Reported measurements

[measured] Mn (β, 298 K): density = 7.245 g/cm³
[measured] B90Ge (R-3m, β-rhombohedral boron type, approximate composition, calculated from unit cell): density = 2.4 g/cm³
[measured] CaF2 (fluorite, given as specific gravity): density = 3.18 g/cm³
[measured] Bi0.8Ho0.2FeO3 (ceramic, rhombohedral perovskite, X-ray density, nominal composition): density = 8.19 g/cm³